Values from experiment

- SnI2 (against alpha-Sn, for Sn, 80 K): isomer shift (measured) 1.85 mm/s
- K2Ru(CN)5(NO) (relative to Ru metal, for Ru, 4.2 K): isomer shift (measured) -0.06 mm/s
- SnO (tetragonal, crystalline; relative to CaSnO3 at room temperature, for Sn, 300 K): isomer shift (measured) 2.65 mm/s
- Fe2O3 (R-3c, powder, α, against sodium nitroprusside; annealed at 923 K, for Fe, 298 K): isomer shift (measured) 0.53 mm/s
- CuFeS2 (chalcopyrite, relative to alpha-Fe, second of two fitted Fe sites, for Fe, 110 K): isomer shift (measured) 0.38 mm/s
- KRuO4 (relative to Ru metal, for Ru): isomer shift (measured) 0.82 mm/s
- SrFe6Cr6O19 (2b site, relative to Rh, paramagnetic, for Fe, 870 K): isomer shift (measured) -0.18 mm/s
- Fe0.65Mn0.262Al0.075C0.01Cu0.003 (polycrystal, fcc austenite, relative to alpha-Fe, mean of hyperfine field distribution, for Fe, 298 K): isomer shift (measured) -0.26 mm/s
- Gd0.1Pd0.9 (relative to 155EuPd, for Gd, 4.2 K): isomer shift (measured) 0.06 mm/s
- FeSn (relative to Fe metal, for Fe, 395 K): isomer shift (measured) 0.34 mm/s
- GdCr(CN)6(H2O)4 (relative to 155Eu/154SmPd3 source at 12 K, for Gd, 12 K): isomer shift (measured) 0.61 mm/s
- Ru(NH3)5(NO)Cl3(H2O) (relative to Ru metal, for Ru, 4.2 K): isomer shift (measured) -0.16 mm/s
- (NH4)2FeF5 (β, relative to metallic iron at 300 K, for Fe, 300 K): isomer shift (measured) 0.436 mm/s
- Fe6(OH)12SO4(H2O)8 (P-3m1, green rust GR2(SO4), Fe(II) site, relative to alpha-Fe at ambient; about 8 H2O, for Fe, 77 K): isomer shift (measured) 1.27 mm/s
- Fe (dilute 119Sn impurity in host metal, relative to alpha-Sn, for Sn, 298 K): isomer shift (measured) -0.42 mm/s
- Ba0.3Nd0.7CoO3 (pseudocubic, low-energy line, 57Co-doped sample as source, against 310 stainless steel, for Fe, 575 K): isomer shift (measured) -0.15 mm/s